Laboratory data

composition	unit cell (experimental)
Cu0.3PbMo6S8	a = 9.27 Å, c = 11.47 Å